Experimental results

- NH4BF4 (288 K): density (measured) 1.87 g/cm³
- BeBr2 (orthorhombic, 298 K): density (measured) 3.465 g/cm³
- CaF2 (Fm-3m, fluorite, natural green gem): density (measured) 3.18 g/cm³
- BaSnS2 (monoclinic, from X-ray cell): density (measured) 4.6298 g/cm³
- FeO(OH) (Cmcm, lepidocrocite (γ)): density (measured) 4.09 g/cm³
- Mo2GaC (P63/mmc, theoretical density from lattice parameters): density (measured) 8.79 g/cm³
- LuPO4 (Ce-activated): density (measured) 6.5 g/cm³
- CaSO4(H2O)2 (gypsum, printed as relative density): density (measured) 2.32 g/cm³
- CoBr2(NH3)6 (298 K): density (measured) 1.871 g/cm³
- NH4Co(NH3)2(NO2)4 (orthorhombic): density (measured) 1.972 g/cm³
- Tm6NiGe2S14 (hexagonal, calculated from lattice parameters): density (measured) 5.974 g/cm³
- Na3CuSnSe4 (calculated from X-ray cell): density (measured) 4.148 g/cm³
- Cu3TbTe3 (P-3, trigonal): density (measured) 7.083 g/cm³
- Na3AlF6 (solid at the melting point, 1285 K): density (measured) 2.62 g/cm³
- Al2O3 (corundum, approximate specific gravity of mineral): density (measured) 4 g/cm³
- FeCl2(H2O)4: density (measured) 1.937 g/cm³
- KH2PO4 (given as specific gravity): density (measured) 2.338 g/cm³
- Cu5FeS4 (Pbca, bornite, orthorhombic, calculated from X-ray cell): density (measured) 5.074 g/cm³
- Mg2(CO3)(OH)2(H2O)3 (artinite, given as specific gravity, rounded): density (measured) 2 g/cm³
- Rb4Ce(SO4)4(H2O)3 (298 K): density (measured) 3.226 g/cm³
- Zn (specific gravity 60/60 F, 289 K): density (measured) 7.14 g/cm³
- K2SO4 (arcanite, printed as specific gravity): density (measured) 2.662 g/cm³
- USi3: density (measured) 8.15 g/cm³
- Ba5B2Al4Si32N52 (triclinic, calculated from X-ray cell): density (measured) 3.645 g/cm³
- PbSO4 (Pnma, anglesite, measured specific gravity): density (measured) 6.38 g/cm³
- Pd77.5Cu6Si16.5 (amorphous, structurally relaxed water-quenched rod): density (measured) 10.51 g/cm³
- TiO2 (rutile, mean specific gravity of gem material): density (measured) 4.25 g/cm³
- RuO2 (P42/mnm, rutile): density (measured) 6.97 g/cm³
- UFeC2 (tetragonal): density (measured) 11.52 g/cm³
- CO (solid, corrected to 0 K, 0 K): density (measured) 1.05 g/cm³
- Te(OH)6 (powder, monoclinic): density (measured) 3.068 g/cm³
- Cu5FeS4 (bornite, orthorhombic): density (measured) 5.08 g/cm³